Reported measurements

According to lab measurements, CdY4S7 (monoclinic, experimental) has a density of 4.15 g/cm³. According to lab measurements, Na2Ca3(SO4)2(B5O8(OH)2)Cl (C2/c, heidornite, measured specific gravity) has a density of 2.753 g/cm³. According to lab measurements, Au0.758Ni0.242 (296.5 K) has a density of 17.341 g/cm³. According to lab measurements, BiBrO (288 K) has a density of 8.082 g/cm³. According to lab measurements, UO2 (uraninite, specific gravity of mineral) has a density of 11 g/cm³. According to lab measurements, Hg (rhombohedral, 220 K) has a density of 14.2 g/cm³. In the laboratory, SnTe (300 K) shows a density of 6.445 g/cm³. According to lab measurements, Fe80B20 (amorphous, metallic glass fibre) has a density of 7.4 g/cm³. According to lab measurements, N2 (hexagonal) has a density of 0.96 g/cm³. In the laboratory, PuI3 (298 K) shows a density of 6.84 g/cm³. In the laboratory, NiS2 (Pa-3, vaesite, pyrite type, X-ray density from cell) shows a density of 4.45 g/cm³. According to lab measurements, Ca (291 K) has a density of 1.554 g/cm³. According to lab measurements, Na6Al6Si30O72(H2O)24 (C2/m, clinoptilolite) has a density of 2.16 g/cm³. According to lab measurements, K4MnBr6 (R-3c, powder, K4CdCl6 type, 298 K) has a density of 3.18 g/cm³. According to lab measurements, Bi2Se2Te (R-3m, tetradymite structure, from X-ray cell) has a density of 7.94 g/cm³. According to lab measurements, InOF (Fddd) has a density of 6.6 g/cm³. In the laboratory, ZnGeAs2 (chalcopyrite) shows a density of 5.327 g/cm³. According to lab measurements, Cu3SbSe4 (sphalerite, experimental) has a density of 6 g/cm³. In the laboratory, Bi0.8Tm0.2FeO3 (ceramic, X-ray density, nominal composition, minor impurity phases present) shows a density of 8.19 g/cm³. According to lab measurements, Fe0.512Ni0.488 (50 wt% Ni, annealed) has a density of 8.25 g/cm³. According to lab measurements, CoAsS (cobaltite, given as specific gravity, 298 K) has a density of 6.33 g/cm³. In the laboratory, NaLi1.5Al7.5(Si6O18)(BO3)3(OH)4 (rubellite tourmaline) shows a density of 3.1 g/cm³. According to lab measurements, W (fibre or wire, given as specific gravity) has a density of 19.4 g/cm³. According to lab measurements, Mg1.9V3O8 (monoclinic, observed density) has a density of 3.37 g/cm³.